Measured properties

composition	thermal conductivity (experimental) [W/(m K)]
SiC (cubic, CVD material, 1073 K)	25.5
SiC (ceramic, hot isostatically pressed, dense, 298 K)	210
Y3Al5O12	11
SiO2 (α-quartz, in the basal plane, 500 K)	3.9
Gd (polycrystal, 200 K)	12
Ge38Sb8I8 (298 K)	1.2
Bi2Te2.7Se0.3 (polycrystal, n-type, as-drawn nanocrystalline fiber core, 298 K)	0.59
Zn4Sb3 (polycrystal, β, lattice part, approximate, 300 K)	0.65
K (300 K)	102.5
LiYb0.25Y0.75F4 (along c, 83 K)	9.35
Pb (273 K)	35.6
CaCl2(H2O)6 (solid state)	1.09